Values from experiment

FeF3 (P6/mmm, hexagonal tungsten bronze) was studied experimentally, and its Néel temperature equals 97 K.

As measured, NdNi2B2C is found to have a Néel temperature of 4.78 K.